By experiment, one obtains for Ga2O3 (C2/m, β) a melting point of 1820 °C. Measurements on HgI2 (yellow) yield a melting point of 257 °C. Measurements on NH4N3 (solid, under pressure, sublimes at 1 atm) yield a melting point of 160 °C. Measurements on Gd2Te3 (orthorhombic) yield a melting point of 1255 °C. By experiment, one obtains for (BCl2N3)3 a melting point of 67 °C. Measurements on Cr2O3 (hexagonal) yield a melting point of 2265 °C. By experiment, one obtains for I2 (base-centered orthorhombic) a melting point of 114 °C. By experiment, one obtains for Na2Ti2O5 (orthorhombic) a melting point of 985 °C. Measurements on ZrN (cubic (A1)) yield a melting point of 2980 °C. By experiment, one obtains for Rb a melting point of 38.3 °C. By experiment, one obtains for SmBr3 (Cmcm, PuBr3 type) a melting point of 640 °C. Measurements on CdS (congruent melting point) yield a melting point of 1475 °C. Measurements on KN3 yield a melting point of 343 °C. Measurements on Li3ThF7 (congruent) yield a melting point of 573 °C. Measurements on KGd(WO4)2 (low-temperature phase forms only below the melting point) yield a melting point of 1075 °C. By experiment, one obtains for CaCrO4 (converts to chromite above 1000 C) a melting point of 1030 °C. By experiment, one obtains for TiC (approximate, slightly carbon-deficient TiC(1-x), 0<x<0.05) a melting point of 3080 °C. Measurements on PSBr3 (Pa-3) yield a melting point of 35 °C. Measurements on Ge3H8 yield a melting point of -105.6 °C. By experiment, one obtains for Tl a melting point of 301.18 °C. Measurements on AlN (congruent, under nitrogen pressure of about 100 bar) yield a melting point of 2750 °C. Measurements on Au (film, electroless deposit) yield a melting point of 1060 °C. By experiment, one obtains for As (sublimes at 613 C, so melts only under pressure) a melting point of 814 °C. Measurements on TiC (Fm-3m, B1 (rock salt)) yield a melting point of 2940 °C. Measurements on K2SO4 yield a melting point of 1078 °C. By experiment, one obtains for Mo5Ge3 (W5Si3 type, incongruent, peritectic) a melting point of 1730 °C. Measurements on CaAl4O7 (grossite) yield a melting point of 1790 °C. Measurements on NaSn9Pb9SbTe20 (polycrystal, cubic) yield a melting point of 864 °C. Measurements on W (bcc) yield a melting point of 3423 °C. By experiment, one obtains for ZrO2 (cubic) a melting point of 2675 °C. By experiment, one obtains for Na2HAsO4(H2O)7 (monoclinic) a melting point of 57 °C. By experiment, one obtains for HoIn (congruent) a melting point of 1270 °C.